Values from experiment

Researchers measured SrCl2(H2O)6 (P321) and found that its unit cell is a = 7.96 Å, c = 4.124 Å.
When NH4NO3 (G0_10 orthorhombic, phase stable 32.1 to 84.2 C) is measured, the unit cell is b = 7.66 Å, c = 5.88 Å.
When EuBaSrCu3O6.9 (tetragonal, oxygen content approximate) is measured, the unit cell is c = 11.59 Å.
Researchers measured LiH (Fm-3m, rock-salt, 7LiH isotopic composition, 230 K) and found that its unit cell is a = 4.078 Å.